The band gap in Li₃Ge₃Se₆ amounts to 2.08 eV.

Ge₃₈Sb₈I₈ possesses a band gap of 1.16 eV.